composition & method & density [g/cm³] \\
\hline
NaSbF4 (P21/c, calculated from measured unit cell) & experiment & 3.85 \\
(K0.9Na0.1Rb0.1)2(Al0.6Li0.4)4(Li0.95Al0.05)2(Al1.3Si6.7)O20(OH)0.94F3.06 (C2/c, lepidolite 2M2, from X-ray cell) & experiment & 2.791 \\
Ca3Al2(SiO4)3 (Ia-3d, grossular, approximate, near-pure mineral, from specific gravity) & experiment & 3.65 \\
La2S3 (hexagonal, 284 K) & experiment & 4.911 \\